Laboratory data

FeSi2 (film, 7.8e+18 carriers per cm³, β, p-type, polycrystalline film, Hall, 298 K) by measurement -> hole mobility 2.3 cm²/(V s)
GaSb (300 K) by measurement -> hole mobility 1000 cm²/(V s)
InSb (cubic, 300 K) by measurement -> hole mobility 750 cm²/(V s)
InP (p-type, Zn-doped, highest value, at low carrier concentration) by measurement -> hole mobility 150 cm²/(V s)
PbS (Fm-3m, halite, 298 K) by measurement -> hole mobility 600 cm²/(V s)
ZnTe (highest experimental value, Hall, 300 K) by measurement -> hole mobility 110 cm²/(V s)
Ba8.01Ga15.83Zn0.019Sn30.15 (I-43m, type-VIII clathrate, p-type, Ga flux, Hall, 300 K) by measurement -> hole mobility 2 cm²/(V s)
PbSe (intrinsic, 298 K) by measurement -> hole mobility 1500 cm²/(V s)
ZnSe (F-43m, zincblende) by measurement -> hole mobility 110 cm²/(V s)
Ne (solid, near triple point) by measurement -> hole mobility 0.0105 cm²/(V s)
GaP (9.5e+17 carriers per cm³, p-type, 293 K) by measurement -> hole mobility 39 cm²/(V s)
IrSb3 (Im-3, skutterudite, approximate value, 298 K) by measurement -> hole mobility 1200 cm²/(V s)
CsSnI3 (1e+17 carriers per cm³, approximate value) by measurement -> hole mobility 585 cm²/(V s)
InP (Zn-implanted p-type layer, annealed 700 C, sheet hole concentration 2.0e14 cm-2, Hall) by measurement -> hole mobility 51 cm²/(V s)
AlN (average over anisotropy, Hall, 300 K) by measurement -> hole mobility 14 cm²/(V s)
Ge (Fd-3m, diamond, maximum value, 300 K) by measurement -> hole mobility 1800 cm²/(V s)